## Ti (from data near half the Debye temperature, calorimetric)
Experimental results
Debye temperature: 355 K

## Ge (cubic)
Experimental results
Debye temperature: 375 K

## Mn (calorimetric)
Experimental results
Debye temperature: 400 K

## Fe2SiO4 (derived from measured elastic moduli at T, elastic, 400 K)
Experimental results
Debye temperature: 506 K

## BN (hexagonal, two-dimensional Debye model, below about 66 K, calorimetric)
Experimental results
Debye temperature: 598 K

## Cu (from heat capacity at moderate temperatures, calorimetric)
Experimental results
Debye temperature: 313 K

## Fe (from second-order Doppler shift, mean-square velocity, 78 to 293 K)
Experimental results
Debye temperature: 421 K

## CuCl (F-43m, sphalerite, calculated from elastic constants, elastic, 300 K)
Experimental results
Debye temperature: 141 K

## KCl (from measured elastic constants, elastic)
Experimental results
Debye temperature: 246 K

## As
Experimental results
Debye temperature: 275 K

## Cu (approximate, Bloch-Grüneisen characteristic temperature, resistivity)
Experimental results
Debye temperature: 330 K

## I (fit to heat capacity over a wide temperature range, pre-1926 data, calorimetric)
Experimental results
Debye temperature: 106 K

## Ti
Experimental results
Debye temperature: 420 K

## B4C (R-3m, rhombohedral)
Experimental results
Debye temperature: 1300 K

## Co (calorimetric)
Experimental results
Debye temperature: 383 K

## Na (moderate-temperature value)
Experimental results
Debye temperature: 150 K

## Ce (calorimetric)
Experimental results
Debye temperature: 179 K

## BaPt4Ge12 (Im-3, filled skutterudite, calorimetric)
Experimental results
Debye temperature: 247 K

## Cu17.6Fe17.6S32 (I-43m, talnakhite)
Experimental results
Debye temperature: 230 K

## KCl (from elastic constants extrapolated to 0 K, elastic)
Experimental results
Debye temperature: 246 K

## Ge (from heat capacity at T near half the Debye temperature, calorimetric)
Experimental results
Debye temperature: 370 K

## V (from data between half the Debye temperature and the Debye temperature, calorimetric)
Experimental results
Debye temperature: 390 K

## Cu (defined from zero-point vibrational energy, normal density)
Experimental results
Debye temperature: 310 K

## Sn (tetragonal)
Experimental results
Debye temperature: 190 K